Experimental results

When Na0.4K0.1Bi0.5TiO3 (ceramic) is measured, the Vickers hardness is 7.5 GPa.
Researchers measured CaCO3 (R-3c, calcite) and found that its Vickers hardness is 1.7 GPa.
Researchers measured Cr3C2 (orthorhombic) and found that its Vickers hardness is 22.8 GPa.
When SiC (ceramic, hot-pressed) is measured, the Vickers hardness is 20 GPa.
Researchers measured UB2 and found that its Vickers hardness is 21 GPa.
When MgAl2O4 (polycrystal, minimum versus grain size, 60-400 um grains, 0.5 kg load, 298 K) is measured, the Vickers hardness is 14 GPa.
Researchers measured NbC and found that its Vickers hardness is 17.64 GPa.
When Pb0.596Si0.404O1.404 (amorphous, quenched PbO-SiO2 glass, 20 g load) is measured, the Vickers hardness is 1.64 GPa.
Researchers measured TiB2 (ceramic, hot-pressed at 1800 C, 97.8% dense, 1173 K) and found that its Vickers hardness is 8.2 GPa.
When MgO (cubic) is measured, the Vickers hardness is 7.45 GPa.
Researchers measured B4.55C (R-3m, polycrystal, rhombohedral, load 200 gf) and found that its Vickers hardness is 33.8 GPa.
Researchers measured SiC0.33O1.33 (amorphous, polymer-derived, pyrolysed at 1000 C, under 1 wt% free carbon) and found that its Vickers hardness is 8.6 GPa.